- PdCl2 (at 589 nm, monoclinic, least principal value): refractive index (lab-measured) 1.75
- CaAl2Si2O8 (at 589 nm, anorthite, only one index listed): refractive index (lab-measured) 1.5832